Sn (α (gray), 298 K) | measured | Debye temperature 254 K
Ba8Ga14.86Si31.14 (powder, type-I clathrate, diffraction) | measured | Debye temperature 324 K
Pt (fcc, calorimetric, 0 K) | measured | Debye temperature 234 K
Nd (α, at 0 K, elastic) | measured | Debye temperature 163 K
YBa2Cu3O7 (ceramic, unirradiated, calorimetric) | measured | Debye temperature 375 K
H (parahydrogen, measured at about half the Debye temperature) | measured | Debye temperature 115 K
Zn (Debye fit to heat capacity where Cv is about half the Dulong-Petit value, calorimetric) | measured | Debye temperature 234 K
Mo3Ir (A15) | measured | Debye temperature 452 K